{"formula": "(Mg0.91Fe0.09)2SiO4 (Fd-3m, ringwoodite, isothermal, converted from adiabatic)", "source": "lab-measured", "bulk modulus [GPa]": 187}
{"formula": "Mg (polycrystal, 298 K)", "source": "lab-measured", "bulk modulus [GPa]": 35}
{"formula": "Fe0.986C0.014 (P63/mmc, hcp, equation-of-state fit extrapolated to zero pressure)", "source": "lab-measured", "bulk modulus [GPa]": 169}
{"formula": "Cd (Reuss value from measured single-crystal elastic constants, 200 K)", "source": "lab-measured", "bulk modulus [GPa]": 50}
{"formula": "KF (Fm-3m, rock salt, isothermal, from single-crystal constants, 300 K)", "source": "lab-measured", "bulk modulus [GPa]": 31}
{"formula": "CoF2 (P42/mnm, rutile, adiabatic, Hill average from single-crystal elastic constants, 298 K)", "source": "lab-measured", "bulk modulus [GPa]": 110}
{"formula": "Si", "source": "lab-measured", "bulk modulus [GPa]": 100}
{"formula": "YbSe (298 K)", "source": "lab-measured", "bulk modulus [GPa]": 61}
{"formula": "CaFeSi2O6 (C2/c, hedenbergite, 298 K)", "source": "lab-measured", "bulk modulus [GPa]": 117}
{"formula": "Al2O3 (R-3c, ceramic, corundum, 99.9% pure, 15-45 um grains)", "source": "lab-measured", "bulk modulus [GPa]": 234}
{"formula": "KMg3AlSi3O10(OH)2 (phlogopite)", "source": "lab-measured", "bulk modulus [GPa]": 40}
{"formula": "ZnS (powder, high-pressure phase, isothermal, extrapolated to zero pressure, derivative assumed 4)", "source": "lab-measured", "bulk modulus [GPa]": 85}